Researchers measured Fe3(OH)6Cl (green rust GR1, Fe(II) doublet D1, for Fe, 20 K) and found that its quadrupole splitting is 2.89 mm/s.
Researchers measured SnO (red, for Sn, 298 K) and found that its quadrupole splitting is 1.95 mm/s.
When SnCl2 (for Sn) is measured, the quadrupole splitting is 0.3 mm/s.
When Fe2F5(H2O)7 (Fe3+ first of two fitted sites, for Fe, 298 K) is measured, the quadrupole splitting is 0.414 mm/s.
When Fe0.91C0.09 (martensite, Fe in carbon-rich ordered clusters, for Fe, 77 K) is measured, the quadrupole splitting is 0.159 mm/s.
Researchers measured Ca3Fe1.8Al0.1Sn0.1Si3O12 (garnet, for Sn, 298 K) and found that its quadrupole splitting is 0.42 mm/s.
When Fe3(PO4)2(OH)2(H2O)6 (ferrostrunzite, Fe2+ at Mn site, second ferrous component, for Fe, 50 K) is measured, the quadrupole splitting is 2.52 mm/s.
Researchers measured YbIr2 (for Ir) and found that its quadrupole splitting is 3.56 mm/s.